Values from experiment

Task: give the experimental result for Ca10(PO4)6(OH)2 (apatite, prepared at 1000 °C).
Answer: unit cell a = 9.422 Å, c = 6.88 Å

Task: give the experimental result for Al3Ta (tI8).
Answer: unit cell a = 3.84 Å

Q: What unit cell has been measured for (NH4)3FeF6 (J2_1 or related type)?
A: a = 9.12 Å.

Task: give the experimental result for Cs2MnCl6 (Fm-3m, powder, K2PtCl6 type).
Answer: unit cell a = 10.17 Å

Task: give the experimental result for Tl2Ba2CaCu2O8 (tetragonal, 2212).
Answer: unit cell a = 3.85 Å, c = 29.4 Å

Task: give the experimental result for RhMg (Pm-3m, CsCl type, 298 K).
Answer: unit cell a = 3.099 Å

Task: give the experimental result for Cd(NH3)6(BF4)2 (J1_1 type).
Answer: unit cell a = 11.4 Å

Task: give the experimental result for Ni3Ti (P63/mmc, DO24).
Answer: unit cell a = 5.093 Å, c = 8.32 Å